Measured properties

[lab-measured] Al2O3 (polycrystal, 298 K): Poisson's ratio = 0.2
[lab-measured] Dy (P63/mmc, A3 (hcp)): Poisson's ratio = 0.245
[lab-measured] Ni (commercially pure nickel (Ni 200), 573 K): Poisson's ratio = 0.29
[lab-measured] TiO2 (P42/mnm, rutile): Poisson's ratio = 0.278
[lab-measured] Al2O3 (R-3c, ceramic, α, 99.9% pure, 3.96 g/cm3, grain size 1-6 um): Poisson's ratio = 0.22
[lab-measured] Al2O3 (R-3c, ceramic, corundum, 99.9% pure, 1-6 um grains): Poisson's ratio = 0.22
[lab-measured] Fe0.9862W0.0138 (minor C, Si, Mn, 0.27% Ni impurities, 298 K): Poisson's ratio = 0.35
[lab-measured] Al2O3 (ceramic, 99.5% purity, 3.9 g/cm3, grain size 6 um): Poisson's ratio = 0.22
[lab-measured] Ti (P63/mmc, hcp): Poisson's ratio = 0.359
[lab-measured] GeO2 (P42/mnm, tetragonal): Poisson's ratio = 0.26
[lab-measured] ZnSe (polycrystal, CVD grown): Poisson's ratio = 0.28
[lab-measured] Au (isotropic solid, 293 K): Poisson's ratio = 0.42
[lab-measured] SrZrO3: Poisson's ratio = 0.25
[lab-measured] Al2O3 (R-3c, ceramic, α, 99.5% purity commercial ceramic): Poisson's ratio = 0.22
[lab-measured] (Mg0.93Fe0.07)2SiO4 (olivine): Poisson's ratio = 0.246
[lab-measured] Be4B (ceramic, 1.5% voids): Poisson's ratio = 0.094
[lab-measured] Be (grade O-30, 298 K): Poisson's ratio = 0.043
[lab-measured] BeO (ceramic, 5.6% voids): Poisson's ratio = 0.198
[lab-measured] LiI (Fm-3m, rock salt, from stiffness constants, along [100]): Poisson's ratio = 0.33
[lab-measured] NiTi (austenite): Poisson's ratio = 0.33
[lab-measured] Fe (approximate, 298 K): Poisson's ratio = 0.286
[lab-measured] CrFeCoNi (polycrystal, fcc): Poisson's ratio = 0.28
[lab-measured] CsNiCl3 (from measured elastic constants, load along c, along c): Poisson's ratio = 0.2
[lab-measured] C (amorphous, film, ta-C, tetrahedral amorphous carbon, 88% sp3, hydrogen-free): Poisson's ratio = 0.12
[lab-measured] Cr2AlC (P63/mmc): Poisson's ratio = 0.2
[lab-measured] SiC (approximate value): Poisson's ratio = 0.19
[lab-measured] WC (hexagonal): Poisson's ratio = 0.21
[lab-measured] Cu: Poisson's ratio = 0.31
[lab-measured] Pt (Fm-3m, polycrystal, fcc, derived from measured elastic moduli): Poisson's ratio = 0.39
[lab-measured] InP (F-43m): Poisson's ratio = 0.3
[lab-measured] Nb (annealed): Poisson's ratio = 0.38
[lab-measured] BaF2 (Fm-3m, fluorite, Hill average of single-crystal constants, 295 K): Poisson's ratio = 0.303